Reported measurements

MgAl2O4 (spinel, isothermal) | lab-measured | pressure derivative of the bulk modulus 4.9
CePtSi2 (Cmcm, CeNiGe2 type) | lab-measured | pressure derivative of the bulk modulus 3
RbBr (NaCl structure, from pressure derivatives of single-crystal elastic constants) | lab-measured | pressure derivative of the bulk modulus 5.5
LiCl (Fm-3m, NaCl structure, Murnaghan fit to 45 kbar) | lab-measured | pressure derivative of the bulk modulus 3.4
Al2O3 | lab-measured | pressure derivative of the bulk modulus 4
NaCl (Fm-3m, rock salt, adiabatic modulus, isothermal pressure derivative, 295 K) | lab-measured | pressure derivative of the bulk modulus 5.3
YAlO3 | lab-measured | pressure derivative of the bulk modulus 7.3
NaF (Fm-3m, NaCl structure) | lab-measured | pressure derivative of the bulk modulus 5.2
Mo | lab-measured | pressure derivative of the bulk modulus 3.5
In | lab-measured | pressure derivative of the bulk modulus 5.2
KBr (Pm-3m, CsCl structure, high-pressure phase, equation-of-state fit extrapolated to zero pressure) | lab-measured | pressure derivative of the bulk modulus 5.4
CaF2 (Fm-3m, fluorite, isothermal, 298 K) | lab-measured | pressure derivative of the bulk modulus 4.9